Reported measurements

According to lab measurements, Ta (Im-3m, bcc) has an elastic constant C44 of 82.6 GPa.

According to lab measurements, LiNbO3 has an elastic constant C44 of 60.2 GPa.

In the laboratory, CaF2 (80 K) shows an elastic constant C44 of 35.62 GPa.

According to lab measurements, Fe (300 K) has an elastic constant C44 of 118 GPa.

According to lab measurements, MgCO3 (R-3c, magnesite) has an elastic constant C44 of 54.8 GPa.

According to lab measurements, Si (798 K) has an elastic constant C44 of 75.87 GPa.

In the laboratory, Au (fcc) shows an elastic constant C44 of 43.6 GPa.

In the laboratory, TiO2 (tetragonal 4/mmm) shows an elastic constant C44 of 125 GPa.

According to lab measurements, NH4LiSO4 (295.15 K) has an elastic constant C44 of 15.43 GPa.

According to lab measurements, SiC (P63mc, 6H) has an elastic constant C44 of 169 GPa.

According to lab measurements, ZnS has an elastic constant C44 of 45.58 GPa.

According to lab measurements, HgTe (F-43m, zinc blende, 77 K) has an elastic constant C44 of 22.3 GPa.

In the laboratory, Y (hexagonal, 400 K) shows an elastic constant C44 of 23.33 GPa.

According to lab measurements, CdS (P63mc, wurtzite) has an elastic constant C44 of 14.6 GPa.

In the laboratory, NbO2 (low-temperature phase (distorted rutile), at low temperature) shows an elastic constant C44 of 94 GPa.

In the laboratory, InP (F-43m, film, zinc-blende, epitaxial film about 1 um thick on InP) shows an elastic constant C44 of 44.4 GPa.

In the laboratory, In (bct, 429.7 K) shows an elastic constant C44 of 5.78 GPa.

In the laboratory, GaAs (zinc blende) shows an elastic constant C44 of 59.4 GPa.

According to lab measurements, SiO2 (α-quartz, approximately constant field) has an elastic constant C44 of 58 GPa.

According to lab measurements, KCl (sylvite, 298 K) has an elastic constant C44 of 6.27 GPa.

According to lab measurements, PbTiO3 has an elastic constant C44 of 69 GPa.

In the laboratory, PbMoO4 (I41/a, wulfenite, 298 K) shows an elastic constant C44 of 26.4 GPa.

In the laboratory, Cu0.72Zn0.28 (α) shows an elastic constant C44 of 72 GPa.

In the laboratory, Ta (Im-3m, bcc, 298 K) shows an elastic constant C44 of 81.8 GPa.

According to lab measurements, Na3KAl4Si4O16 (nepheline) has an elastic constant C44 of 37.3 GPa.

In the laboratory, U (α, 298 K) shows an elastic constant C44 of 124.44 GPa.

According to lab measurements, Fe0.95O (wüstite) has an elastic constant C44 of 46.1 GPa.

In the laboratory, Ni (cubic) shows an elastic constant C44 of 123.8 GPa.

In the laboratory, Be3Al2Si6O18 (beryl, 298 K) shows an elastic constant C44 of 65 GPa.

In the laboratory, Ag2SO4(NH3)4 (P-421c, 293 K) shows an elastic constant C44 of 7.9 GPa.

In the laboratory, CaCO3 (R-3c, calcite, 298 K) shows an elastic constant C44 of 32.65 GPa.

According to lab measurements, GaS has an elastic constant C44 of 12 GPa.